{"formula": "LuCo4B (P6/mmm, CeCo4B type)", "source": "measured", "magnetic order": "ferromagnetic"}